Experiment gives Cu2ZnSiSe4 (orthorhombic) a unit cell of b = 6.73 Å.
Experiments find that Fe (α (bcc), 1185 K) has a unit cell of a = 2.904 Å.